Experimental results

PdBi2 (I4/mmm, β) by measurement -> superconducting temperature 5 K
SmRh4B4 (CeCo4B4 type) by measurement -> superconducting temperature 2.7 K
Y0.1Eu0.9Ba2Cu3O7 (orthorhombic, oxygen content 7-x) by measurement -> superconducting temperature 94 K
Tl0.7Bi0.3Sr2CuO5 (P4/mmm, ceramic, tetragonal, onset, annealed in air at 400 C for 1 h, oxygen content 5±δ) by measurement -> superconducting temperature 45 K
Bi2Sr2Ca2Cu3O10 (Bi2223, approximate, typical of the phase) by measurement -> superconducting temperature 110 K
FeTe0.5Se0.5 (bulk) by measurement -> superconducting temperature 14 K
K1.5Rb1.5C60 (Fm-3m, fcc) by measurement -> superconducting temperature 22 K
Nb (film, 8 nm thick film) by measurement -> superconducting temperature 6.1 K
Nb0.7Zr0.3 by measurement -> superconducting temperature 11 K
Nb3Sn (film, diffusion layer on niobium formed at 990 C) by measurement -> superconducting temperature 18 K
Bi2Sr2CaCu2O8 (Bi-2212, underdoped, hole doping 0.15) by measurement -> superconducting temperature 90 K
WBe22 by measurement -> superconducting temperature 4.1 K
Nb3Ge (Pm-3n, film, A15, transition midpoint, sputtered film) by measurement -> superconducting temperature 22 K
NbN by measurement -> superconducting temperature 16 K
YBa2Cu3O7 (suitably doped) by measurement -> superconducting temperature 92 K
SnTa3 (Pm-3n, A15, low state of order) by measurement -> superconducting temperature 6.2 K
Rb3C60 (onset of diamagnetic response) by measurement -> superconducting temperature 30 K
YBa2Cu2.94Ni0.06O7 (polycrystal) by measurement -> superconducting temperature 81 K
Nb5Pt3 (P42/mnm, sigma) by measurement -> superconducting temperature 4.2 K
MgB2 (polycrystal, powder-in-tube wire, approximate, at 20 Oe) by measurement -> superconducting temperature 38 K
UPt3 (flux-grown) by measurement -> superconducting temperature 0.48 K
Bi2Sr2CaCu2O8 (film, 2212, as-grown MBE film on MgO(100), grown at 610 C, oxygen content not determined) by measurement -> superconducting temperature 51 K
C2ReW (cubic) by measurement -> superconducting temperature 3.8 K
Bi2Sr2Ca2Cu3O10 (nominal oxygen content) by measurement -> superconducting temperature 108 K
ErBaSrCu3O7 (Pmmm, approximate maximum value, multiphase sample) by measurement -> superconducting temperature 82 K
Al (approximate) by measurement -> superconducting temperature 1.2 K
Tl2Ba2Ca3Cu4O12 (nominal composition) by measurement -> superconducting temperature 119 K
SiV2.7Zr0.3 by measurement -> superconducting temperature 13 K
YBa2Cu3O7 (nominal formula, oxygen content 7-x) by measurement -> superconducting temperature 93 K
Y0.5Sm0.125Eu0.125Gd0.125Dy0.125Ba2Cu3O7 (polycrystal, oxygen content 7-δ, nominal composition) by measurement -> superconducting temperature 92 K
PbMo6S8 (Chevrel) by measurement -> superconducting temperature 15 K
Nb0.88V0.12 by measurement -> superconducting temperature 5.7 K